Experimental results

In the laboratory, SiC (ceramic, commercial armor ceramic) shows a density of 3.2 g/cm³. According to lab measurements, CdO (fcc, 298 K) has a density of 8.2 g/cm³. According to lab measurements, Ba(Lu0.5Nb0.5)O3 (perovskite-type) has a density of 7.2 g/cm³. In the laboratory, Sn7S2Br10 (hexagonal, calculated from X-ray cell, 100 K) shows a density of 5 g/cm³. According to lab measurements, Cu2Cd has a density of 9 g/cm³. In the laboratory, Cu2CdGeS4 (orthorhombic, from X-ray cell) shows a density of 4.6 g/cm³. According to lab measurements, La2Fe14B has a density of 7.4 g/cm³. In the laboratory, KCo(H2O)2BP2O8(H2O)0.48 (hexagonal, calculated from X-ray cell) shows a density of 2.8 g/cm³. According to lab measurements, TeO3 (β) has a density of 6.2 g/cm³. In the laboratory, Pb2SiO4 (C2, M' form) shows a density of 7.6 g/cm³. In the laboratory, (XeF5)(AsF6) (P21/c, calculated from X-ray cell) shows a density of 3.5 g/cm³. According to lab measurements, Pu2O3 (hexagonal La2O3 type) has a density of 11 g/cm³. In the laboratory, Bi2S3 (bismuthinite, native mineral, specific gravity) shows a density of 6.6 g/cm³. According to lab measurements, Pb9As4S15 (gratonite) has a density of 6.2 g/cm³. In the laboratory, Ba(BrO3)2(H2O) shows a density of 4 g/cm³. In the laboratory, BN (P63/mmc, hexagonal, theoretical (X-ray) density) shows a density of 2.3 g/cm³. In the laboratory, C (Fd-3m, diamond, natural type IIA) shows a density of 3.5 g/cm³. In the laboratory, La3Ga5.5Nb0.5O14 (langasite type) shows a density of 6 g/cm³. According to lab measurements, Pb (solid at melting point, 601 K) has a density of 11 g/cm³. According to lab measurements, Al2O3 (ι, orthorhombic) has a density of 3 g/cm³. According to lab measurements, C (diamond, 293 K) has a density of 3.5 g/cm³. In the laboratory, Na4Al3Si3O12Cl (sodalite) shows a density of 2.2 g/cm³. According to lab measurements, Fe (initial density of shock samples) has a density of 7.8 g/cm³. In the laboratory, Mo (bcc, 293 K) shows a density of 10 g/cm³. In the laboratory, TiO2 (theoretical density) shows a density of 4.3 g/cm³. In the laboratory, MnFe2(PO4)2(OH)2(H2O)8 (P21/c, pseudolaueite, calculated from X-ray cell) shows a density of 2.5 g/cm³. In the laboratory, Au (specific gravity, coarsely rounded) shows a density of 19 g/cm³. According to lab measurements, Li2B4O7 has a density of 2.4 g/cm³. According to lab measurements, PtBr2 has a density of 6.7 g/cm³. In the laboratory, Re5Si3 shows a density of 15 g/cm³. In the laboratory, Cu2SiTe3 (cubic or tetragonal, X-ray density) shows a density of 5.7 g/cm³. According to lab measurements, Tl2O3 (powder, O/Tl atomic ratio 1.52, activated at 300-400 C) has a density of 10 g/cm³.